Experimental results

AgAsS2 (R-3, at 580 nm, trechmannite, R2, lower of two polarised reflectances) by measurement -> reflectance 22.1 %
MnO (Fm-3m, at 589 nm, halite structure) by measurement -> reflectance 13.5 %
Mo (film, at 10600 nm, laser-deposited film on Ge, relative to Au mirror) by measurement -> reflectance 91 %
Cu9S5 (at 370 nm, digenite, mean over natural samples, polished section, unpolarised) by measurement -> reflectance 28.8 %
Co3S4 (Fd-3m, at 640 nm, linnaeite) by measurement -> reflectance 46.4 %
NiTe2 (at 650 nm, melonite, in the basal plane) by measurement -> reflectance 66.9 %
CoSbS (Pbca, at 400 nm, paracostibite, R2, natural mineral) by measurement -> reflectance 47.9 %
Bi (at 600 nm, native bismuth, unpolarised, mean of many mineral grains) by measurement -> reflectance 64.5 %
Ag2HgS2 (P21/c, at 580 nm, imiterite, R2, higher of two polarised values) by measurement -> reflectance 31.1 %
NiTe2 (at 586 nm, melonite, natural mineral, mean over grains and orientations) by measurement -> reflectance 59.8 %
Au (film, at 400 nm, freshly evaporated) by measurement -> reflectance 38.7 %
Fe2TiO5 (pseudobrookite, rounded value) by measurement -> reflectance 15 %
Cu6Hg3Sb4S12 (at 540 nm, gruzdevite) by measurement -> reflectance 32.8 %
Cu (film, at 600 nm, freshly evaporated) by measurement -> reflectance 93.3 %
CoSbS (Pbca, at 700 nm, paracostibite, R1, natural mineral) by measurement -> reflectance 50.5 %
Pb9As13S28 (P21, at 640 nm, liveingite, R2, maximum for polarised light) by measurement -> reflectance 35.8 %